composition	standard entropy (lab-measured) [J/(mol K)]
MoS2 (molybdenite, 298 K)	62.6
FeS (298 K)	60.32
CF1.125 (graphite fluoride (CF)n, 298 K)	23.64
Cr (298 K)	23.9
Cu2O (298 K)	93.93
MnSe (298 K)	90.8
Na2Mg3Al2Si8O22(OH)2 (glaucophane, 298 K)	541.2
Cr (Im-3m, A2 (bcc), 298 K)	23.76
SbCl3 (298 K)	184.1
La2Mg3(NO3)12(H2O)24 (298 K)	2195
Tm (P63/mmc, hcp, 298 K)	73.99
FeSO4 (Cmcm, 298.15 K)	121
MnTiO3 (298 K)	105.86
HgS (metacinnabar, 298.15 K)	88
Yb (α, 298 K)	59.831
Ag (298 K)	42.5
CuS (298 K)	66.52
CuSO4 (orthorhombic)	112
CaTiSiO5 (titanite, 298 K)	126.3
CdTe (298.15 K)	93.3
AuCl3 (298 K)	162
PbTe	110.04
Na2TiO3 (298.15 K)	121.6
CoTiO3 (298 K)	96.9
InTe (298 K)	105.7
CaMoO4 (tetragonal, 298 K)	122.6
Na2SO3 (hexagonal, 298 K)	146
Na2CO3(H2O)7 (298 K)	422
Eu (cubic)	78
Dy2O3 (cubic, 298 K)	149.8
SiI4 (cubic, 298 K)	258.2
NaHSO4(H2O) (monoclinic, 298 K)	170